{"formula": "As2S3 (monoclinic)", "source": "measured", "monoclinic angle β [°]": 90}
{"formula": "SnCl4 (monoclinic)", "source": "measured", "monoclinic angle β [°]": 102}